Values from experiment

composition & method & density [g/cm³] \\
\hline
FeSO4(H2O)7 (291 K) & experiment & 1.9 \\